- UGa3 (Pm-3m, AuCu3 type): unit cell (experimental) a = 4.256 Å
- ThC (face-centred cubic): unit cell (experimental) a = 5.346 Å
- (NH4)2MnCl4(H2O)2 (P42/mnm, K2CuCl4(H2O)2 type, tetragonal): unit cell (experimental) c = 8.245 Å
- NpS: unit cell (experimental) a = 5.527 Å
- Sb5O7I (6MA1 (delta)): unit cell (experimental) a = 6.77 Å, b = 38.6 Å, c = 13.4 Å
- Mn4La6(SiO4)6(OH)2 (P63/m, apatite): unit cell (experimental) a = 9.66 Å, c = 7.05 Å
- DyFe6Ge6 (P6/mmm, YCo6Ge6 type): unit cell (experimental) a = 5.108 Å, c = 4.044 Å
- CeC2 (I4/mmm, C11_a): unit cell (experimental) a = 3.881 Å, c = 6.487 Å